According to lab measurements, La2GaN3 (167 K) has a unit cell of a = 5.671 Å, b = 10.945 Å, c = 11.986 Å.

In the laboratory, Pd1.99As0.81Bi0.2 (natural mineral; space group Pmcn or P2_1cn) shows a unit cell of a = 7.504 Å, b = 18.884 Å, c = 6.841 Å.

According to lab measurements, GdSi2 (orthorhombic) has a unit cell of a = 4.09 Å, b = 4.01 Å.

According to lab measurements, Mg(B0.9836C0.0164)2 (polycrystal, stearic acid doped tape, C content estimated from a axis, minor MgO) has a unit cell of a = 3.077 Å, c = 3.531 Å.

In the laboratory, NaNiO2 (O'3) shows a unit cell of a = 5.33 Å, b = 2.86 Å, c = 5.59 Å.

According to lab measurements, Fe (Fm-3m, fcc, 1698 K) has a unit cell of a = 3.68 Å.

According to lab measurements, Mn3O4 (I41/amd, hausmannite, distorted spinel type, Z = 8 cell) has a unit cell of a = 8.136 Å, c = 9.442 Å.

In the laboratory, CuGdPbS3 shows a unit cell of a = 3.86 Å, b = 13.24 Å, c = 10.26 Å.

In the laboratory, SiO2 (low quartz (trigonal, β-quartz in source)) shows a unit cell of a = 4.91 Å, c = 5.4 Å.

According to lab measurements, Ca10(PO4)6F2 (P63/m, apatite) has a unit cell of c = 6.882 Å.

According to lab measurements, Co(VO3)2(H2O)4 has a unit cell of a = 13.04 Å, b = 9.929 Å, c = 6.928 Å.

According to lab measurements, HgIn2Se4 (I-4) has a unit cell of a = 5.76 Å, c = 11.8 Å.

According to lab measurements, UGaRu (P-62m, Fe2P type) has a unit cell of c = 3.81 Å.

According to lab measurements, Fe3C (cementite) has a unit cell of a = 4.517 Å, b = 5.079 Å, c = 6.73 Å.

According to lab measurements, KInBP2O8(OH) (triclinic) has a unit cell of a = 5.264 Å, b = 8.479 Å, c = 8.147 Å.

According to lab measurements, K2ZrSi2O7 (khibinskite) has a unit cell of a = 19.22 Å, b = 11.1 Å, c = 14.1 Å.

In the laboratory, SbI3 (hR8) shows a unit cell of a = 7.47 Å.

In the laboratory, TiO2 (brookite) shows a unit cell of a = 9.2 Å, b = 5.44 Å, c = 5.14 Å.

According to lab measurements, MnSO4(H2O)5 (triclinic) has a unit cell of b = 10.7 Å, c = 6.1 Å.

According to lab measurements, Y2.7Ce0.3Fe5O12 (Ia-3d, powder, garnet, 298 K) has a unit cell of a = 12.408 Å.

In the laboratory, HoFe4P12 (Im-3, filled skutterudite) shows a unit cell of a = 7.785 Å.

According to lab measurements, AuCN (P6/mmm) has a unit cell of a = 3.4 Å, c = 5.09 Å.

According to lab measurements, Pr2O3 (Ia-3, bixbyite type) has a unit cell of a = 11.136 Å.

In the laboratory, Nb3Al2N (cubic) shows a unit cell of a = 7.034 Å.

In the laboratory, Tb(Ti0.5W0.5)O4 (I41/a, scheelite) shows a unit cell of a = 5.149 Å, c = 11.09 Å.

In the laboratory, HgTe (F-43m, sphalerite, 298 K) shows a unit cell of a = 6.46 Å.

In the laboratory, AgGaS2 (I-42d, chalcopyrite) shows a unit cell of a = 5.743 Å, c = 10.26 Å.

According to lab measurements, Mn56Sb44 has a unit cell of a = 4.215 Å, c = 5.71 Å.

According to lab measurements, Ca1.5GdTh0.5ZrFe4O12 (Ia-3d, cubic garnet) has a unit cell of a = 12.622 Å.

According to lab measurements, KMnF3 (monoclinic, distorted perovskite, pseudocubic perovskite cell, 78 K) has a unit cell of c = 4.189 Å.

In the laboratory, CaAl2Si3O10(H2O)3 (scolecite) shows a unit cell of a = 9.848 Å, c = 6.522 Å.

In the laboratory, Fe3C (cohenite) shows a unit cell of a = 5.06 Å, b = 6.73 Å, c = 4.51 Å.